Measured properties

Q: What refractive index has been measured for H8KFe3(PO4)6(H2O)6 (at 589 nm, middle principal value)?
A: 1.595.

Q: What refractive index has been measured for CuCl (at 769.9 nm, 298 K)?
A: 1.941.

Q: What refractive index has been measured for BaAl2Si2O8 (at 589 nm, celsian, middle principal value)?
A: 1.589.

Task: give the experimental result for Na2Mn5FeAl(PO4)6 (P21/c, at 589 nm, bobfergusonite, natural mineral, greatest principal value).
Answer: refractive index 1.715

Q: What refractive index has been measured for Ca(UO2)3(CO3)(OH)6(H2O)3 (at 589 nm, urancalcarite, greatest principal value)?
A: 1.736.

Q: What refractive index has been measured for ZrS2 (at 589 nm, least principal value)?
A: 1.74.

Task: give the experimental result for MgSO4(H2O)7 (at 589 nm, epsomite).
Answer: refractive index 1.4554

Q: What refractive index has been measured for GaSb (F-43m, zincblende)?
A: 3.8.

Q: What refractive index has been measured for GaAs (F-43m, at 827 nm, zincblende)?
A: 3.666.

Q: What refractive index has been measured for ZnFe2(SO4)4(H2O)14 (at 589 nm, lishizhenite, greatest principal value)?
A: 1.578.

Q: What refractive index has been measured for Ca6MnBe4(SiO4)2(Si2O7)2(OH)2 (Pnma, at 589 nm, harstigite, middle principal value)?
A: 1.68.

Q: What refractive index has been measured for K3Li2Nb5O15 (at 532.1 nm, in the basal plane)?
A: 2.3297.

Q: What refractive index has been measured for Pb3(CO3)2(OH)2 (approximate single value)?
A: 2.

Task: give the experimental result for LiB3O5 (Pna21, at 532 nm, least principal value).
Answer: refractive index 1.5785

Q: What refractive index has been measured for KNbO3 (at 514.5 nm, orthorhombic, along b, 298 K)?
A: 2.3941.

Q: What refractive index has been measured for TiO2 (P42/mnm, at 589 nm, rutile, in the basal plane)?
A: 2.603.